Measured properties

compound	heat of adsorption (lab-measured) [kcal/mol]
Pd (Fm-3m, (111) face, fcc, for H)	62
Cr (metal-hydrogen bond energy, relative to free H atoms, for H)	74
Cu (metal-hydrogen bond energy, per H atom relative to free atoms, for H)	56
C (graphite, isosteric, zero-coverage limit, for C3H8, 258.2 to 296.7 K)	6.5